{"formula": "(NH4)2Mg(SO4)2(H2O)6 (P21/c, boussingaultite, calculated from X-ray cell)", "source": "measured", "density [g/cm³]": 1.718}
{"formula": "Er (P63/mmc, hcp)", "source": "measured", "density [g/cm³]": 9.066}
{"formula": "W (Pm-3n, β (A15, Cr3Si type))", "source": "measured", "density [g/cm³]": 18.9}
{"formula": "Ca4Al4Si4O6(OH)24(H2O)3 (vertumnite)", "source": "measured", "density [g/cm³]": 2.15}
{"formula": "MnAl (P4/mmm, τ (L1_0))", "source": "measured", "density [g/cm³]": 5.2}
{"formula": "Ag2CO3 (monoclinic, 293 K)", "source": "measured", "density [g/cm³]": 6.077}
{"formula": "CsI (Pm-3m, CsCl type)", "source": "measured", "density [g/cm³]": 4.5}
{"formula": "I8Sb8Ge38 (X-ray density from lattice parameters)", "source": "measured", "density [g/cm³]": 6.1}
{"formula": "Mg2SiO4 (Pnma, forsterite, 298 K)", "source": "measured", "density [g/cm³]": 3.224}
{"formula": "LiSrGaN2 (monoclinic, calculated from X-ray cell, 173 K)", "source": "measured", "density [g/cm³]": 4.914}
{"formula": "ZrC (film, fcc)", "source": "measured", "density [g/cm³]": 6.5}
{"formula": "Ca4B10O19(H2O)7 (priceite, natural mineral, specific gravity)", "source": "measured", "density [g/cm³]": 2.42}
{"formula": "VB2 (P6/mmm, AlB2 type, X-ray density)", "source": "measured", "density [g/cm³]": 5.1}
{"formula": "PtAs2 (sperrylite, mineral specific gravity)", "source": "measured", "density [g/cm³]": 10.5}
{"formula": "Na2CO3(H2O)10 (crystallised soda, 298 K)", "source": "measured", "density [g/cm³]": 1.446}
{"formula": "Ba3Mn6Se(GeSe4)4(H2O)30 (rhombohedral, calculated from X-ray cell, 203 K)", "source": "measured", "density [g/cm³]": 3.188}
{"formula": "RbOH (Cmcm, B33)", "source": "measured", "density [g/cm³]": 3.203}
{"formula": "Sn (polycrystal, white, tetragonal, 293 K)", "source": "measured", "density [g/cm³]": 7.29}
{"formula": "AgBr (cubic)", "source": "measured", "density [g/cm³]": 6.47}
{"formula": "Yb2GeSe5 (experimental density)", "source": "measured", "density [g/cm³]": 5.65}
{"formula": "Zn(ClO3)2(H2O)4", "source": "measured", "density [g/cm³]": 2.15}
{"formula": "LiBr (Fm-3m, rock salt, X-ray density, 300 K)", "source": "measured", "density [g/cm³]": 3.468}
{"formula": "As (R-3m, A7, 298 K)", "source": "measured", "density [g/cm³]": 5.72}
{"formula": "ThSi2 (hexagonal)", "source": "measured", "density [g/cm³]": 7.828}
{"formula": "FeSbS (gudmundite)", "source": "measured", "density [g/cm³]": 6.91}
{"formula": "Mn3(AsO3)2 (armangite)", "source": "measured", "density [g/cm³]": 4.23}
{"formula": "WC (theoretical full density, 298 K)", "source": "measured", "density [g/cm³]": 15.7}
{"formula": "Ca2Fe5Si8O22(OH)2 (ferrotremolite)", "source": "measured", "density [g/cm³]": 3.434}
{"formula": "SnTe (Fm-3m, rock salt, 300 K)", "source": "measured", "density [g/cm³]": 6.44}
{"formula": "KAlSi3O8 (amazonstone (microcline))", "source": "measured", "density [g/cm³]": 2.57}
{"formula": "CaAl2Si2O8 (P-1, anorthite)", "source": "measured", "density [g/cm³]": 2.77}
{"formula": "Nd2(SO4)3 (C2/c, monoclinic, X-ray density)", "source": "measured", "density [g/cm³]": 4.07}